## WO2.72
Lab-measured results
heat capacity: 68.283 J/(mol K)

## Eu
Lab-measured results
heat capacity: 26 J/(mol K)

## KClO3 (monoclinic, 293 K)
Lab-measured results
heat capacity: 99.8 J/(mol K)

## P (cubic, 293 K)
Lab-measured results
heat capacity: 23.2 J/(mol K)